Experiments find that Re (at 589 nm, derived from measured n and k) has a reflectance of 57 %.

Experiment gives PdHg (potarite, natural mineral, in air) a reflectance of 60 %.

Experiments find that Se (P3121, at 460 nm, trigonal, in the basal plane) has a reflectance of 25.5 %.

Experiments find that Ni9BiTeS8 (P4/mmm, at 470 nm, tellurohauchecornite, R2, higher value of anisotropic polished section) has a reflectance of 44.8 %.

Experiment gives Pb19Sb13S35Cl7 (at 620 nm, ardaite, R2, polarised, natural mineral) a reflectance of 33.9 %.

Experiment gives Si (at 270 nm, E2 reflectance peak near 4.6 eV) a reflectance of 73 %.

Experiment gives MoS2 (molybdenite, white light (3050 K source), relative to pyrite 54.5%, mean over orientations, 298 K) a reflectance of 26 %.

Experiments find that Ba (at 1600 nm, smooth surface, 298 K) has a reflectance of 60 %.